[experimental] Ni50.7Mn27.7Ga21.6 (Fm-3m, L2_1 cubic austenite): unit cell = a = 5.84 Å
[experimental] La1.4Sr0.6NiO4 (I4/mmm, powder, K2NiF4 type): unit cell = a = 3.8 Å, c = 12.7 Å